composition, source, bond length [Å]
"Cu0.335Se0.582(HSeO3)2CuCl3(H2O)3 (Pna21, shortest at Cu1 octahedral site, for Cu-O, 296 K)", lab-measured, 1.99
"Al2O3 (R-3c, corundum, shorter of two distances, for Al-O)", lab-measured, 1.86
"Pt(NH3)2(NO3)2 (cis isomer, ammine nitrogen, for Pt-N)", lab-measured, 2
"YS (Fm-3m, NaCl type (B1), for Y-S)", lab-measured, 2.733
"Sm2O3 (Mn2O3 type, mean M-O distance, six-coordinate metal, for Sm-O)", lab-measured, 2.32
"NH4I3 (Pnma, orthorhombic, longer bond of asymmetric triiodide ion, for I-I)", lab-measured, 3.1
"SiO2 (low quartz (α quartz), for Si-O)", lab-measured, 1.61
"Na2CuP1.5As0.5O7 (C2/c, powder, shortest Cu-O distance, for Cu-O, 298 K)", lab-measured, 1.9247